Reported measurements

Cu (at 480 nm, 298 K) | measured | refractive index 1.15
CsCe(SO4)2(H2O)4 (P21/c, at 665 nm, greatest principal value) | measured | refractive index 1.552
SrF2 (high-frequency electronic limit, n infinity) | measured | refractive index 1.4316
AgCl (infrared ATR crystal) | measured | refractive index 2
SiO2 (amorphous, at 656.3 nm, vitreous) | measured | refractive index 1.4564
PbMoO4 (at 643.85 nm, along c, 292.65 K) | measured | refractive index 2.2584
ZnO (at 600 nm, α, in the basal plane, 298 K) | measured | refractive index 1.9985
ZnS (film, at 589 nm, 298 K) | measured | refractive index 2.3
LiB3O5 (Pna21, at 365 nm, least principal value) | measured | refractive index 1.5954
Al2TiO5 (at 589 nm, orthorhombic, least principal value) | measured | refractive index 1.98
Y3Al5O12 (at 1064 nm, Nd-doped laser crystal) | measured | refractive index 1.83
NaNO3 (at 589 nm, in the basal plane, 298 K) | measured | refractive index 1.587
As2S3 (amorphous, at 633 nm) | measured | refractive index 2.63
Ca2MgAl2BSi4O15(OH) (at 589 nm, magnesioaxinite, least principal value) | measured | refractive index 1.656
Ca3Mn1.5Al0.5(SiO4)2(OH)4 (I41/acd, at 589 nm, henritermierite, along c) | measured | refractive index 1.8
BaTiO3 (at 800 nm) | measured | refractive index 2.4
SiO2 (amorphous, film, at 500 nm) | measured | refractive index 1.46
NH4Nd(SO4)2(H2O)4 (P21/c, at 589.3 nm, least principal value) | measured | refractive index 1.531
PbF2 (film, at 550 nm, evaporated) | measured | refractive index 1.75
CaSiO3 (at 589 nm, wollastonite (β), least principal value) | measured | refractive index 1.616
PbSO4 (Pnma, at 589 nm, anglesite, least principal value, 293 K) | measured | refractive index 1.8781
ZnS (ceramic, at 12000 nm, hot pressed, 298 K) | measured | refractive index 2.1689
Ca4Al2O6Br2(H2O)8 (at 589 nm, in the basal plane) | measured | refractive index 1.57
Au (at 4830 nm) | measured | refractive index 1.83
MgCO3(H2O)3 (at 589 nm, middle principal value) | measured | refractive index 1.501
Ir (at 124 nm) | measured | refractive index 1.45
K2Na2Al4Si4O16(H2O)5 (at 589 nm, amicite, greatest principal value) | measured | refractive index 1.494
Si | measured | refractive index 3.44
KIO3 (at 589 nm, greatest principal value) | measured | refractive index 1.8343
Sr(OH)2 (at 589 nm, greatest principal value) | measured | refractive index 1.61
LiNbO3 (at 1064 nm, doped 0.34 at% Nd, 2.56 mol% MgO, along c) | measured | refractive index 2.1495
AlN (P63mc, wurtzite, at photon energy near the band gap, 298 K) | measured | refractive index 2.5